compound & method & cohesive energy [kcal/mol] \\
\hline
Ru (hcp, heat of sublimation) & experiment & 155 \\
Al (Fm-3m, A1, heat of sublimation at 298 K, 298 K) & experiment & 79 \\
CsBr (Pm-3m, CsCl type) & experiment & 140 \\
Cs (heat of sublimation of the metal, 298 K) & experiment & 19 \\
ZnSe (four-coordinate structure) & experiment & 125 \\
Co (standard enthalpy of atomization at 298 K, 298 K) & experiment & 105 \\
Yb (atomization enthalpy at 298 K, 298 K) & experiment & 38 \\
Ne (solid, 0 K) & experiment & 0.45 \\
Se (sublimation enthalpy to monatomic gas, 298.15 K) & experiment & 56 \\
Ni (sublimation enthalpy at 298 K, recommended value, 298 K) & experiment & 101 \\
In (enthalpy of formation of gaseous atoms, 298 K) & experiment & 58 \\
Fe (enthalpy of formation of gaseous atoms at 298 K, 298 K) & experiment & 99 \\
Sn (heat of atomization at 300 K or melting point, whichever lower) & experiment & 72 \\
Pt (enthalpy of atomization at 300 K, 300 K) & experiment & 135 \\
Ta (standard enthalpy of sublimation at 298 K, 298.15 K) & experiment & 186 \\
C & experiment & 172 \\
Nb (heat of atomization at 25 C, 298 K) & experiment & 172 \\
Hf (α, hexagonal, enthalpy of formation of monatomic gas at 0 K, 0 K) & experiment & 148 \\
K (heat of atomization) & experiment & 21 \\
Cr (Im-3m, bcc, sublimation enthalpy at 298 K, 298 K) & experiment & 89 \\
SrF2 (Fm-3m, fluorite) & experiment & 367 \\
Hf (heat of sublimation) & experiment & 150 \\
Am (enthalpy of vaporization at 298 K, 298 K) & experiment & 68 \\
Ni & experiment & 102 \\
Be (heat of atomization at 25 C, 298 K) & experiment & 78 \\
Ca (enthalpy of atomisation at 298 K, 298.15 K) & experiment & 42 \\
Ti (enthalpy of atomisation at 298 K, 298 K) & experiment & 112 \\
Yb (heat of sublimation at 298 K, 298 K) & experiment & 38 \\
Sr (298 K) & experiment & 39 \\
Si (heat of sublimation) & experiment & 108 \\
Ga (sublimation enthalpy at 298 K, 298 K) & experiment & 68 \\
Dy (hcp) & experiment & 72 \\